Values from experiment

## Ca2Al2SiO6(OH)2 (I-43m, bicchulite, synthetic, specific gravity)
Experimental results
density: 2.75 g/cm³

## Sn (β (white, tetragonal), 293 K)
Experimental results
density: 7.3 g/cm³

## Ca3Al2Si3O12 (grossularite garnet)
Experimental results
density: 3.5 g/cm³

## NaIn(WO4)2
Experimental results
density: 7.01 g/cm³

## Rb6HgS4 (hexagonal)
Experimental results
density: 3.8 g/cm³

## Ba (given as relative density)
Experimental results
density: 3.62 g/cm³

## Rb2Be(SO4)2(H2O)2 (P21/c, calculated from X-ray cell)
Experimental results
density: 2.722 g/cm³

## Mg0.9698Li0.0302 (hexagonal, 298 K)
Experimental results
density: 1.7032 g/cm³

## Hg4N2SO4 (gianellaite)
Experimental results
density: 7.19 g/cm³

## In2Cl4
Experimental results
density: 3.65 g/cm³

## CrSi2 (hexagonal)
Experimental results
density: 5 g/cm³

## Na2Si4O9 (ertixiite, cubic, calculated from X-ray cell)
Experimental results
density: 2.34 g/cm³

## Cs2SnAs2S9 (orthorhombic, calculated from X-ray cell)
Experimental results
density: 3.512 g/cm³

## Sc (hexagonal)
Experimental results
density: 3 g/cm³

## Al(OH)3 (bayerite (β), monoclinic)
Experimental results
density: 2.53 g/cm³

## VB
Experimental results
density: 5.62 g/cm³

## SnI4 (cubic, 298 K)
Experimental results
density: 4.46 g/cm³

## MnAl2O4 (Fd-3m, spinel, calculated from X-ray cell)
Experimental results
density: 4.077 g/cm³

## CePrPbSi2S8 (trigonal, calculated from X-ray cell)
Experimental results
density: 4.257 g/cm³

## Pb9As13S28 (liveingite, monoclinic)
Experimental results
density: 5.42 g/cm³

## Ca2Si3O8(H2O)2 (gyrolite)
Experimental results
density: 2.39 g/cm³

## MgCl2 (chloromagnesite)
Experimental results
density: 2.333 g/cm³

## SrFe12O19 (P63/mmc, M-type hexagonal)
Experimental results
density: 5.101 g/cm³

## U3Si2
Experimental results
density: 12.204 g/cm³